Ir (approximate value) by measurement -> superconducting temperature 0.1 K
SnNb5Se9 (powder, in 100 G field; non-superconducting samples also exist) by measurement -> superconducting temperature 18 K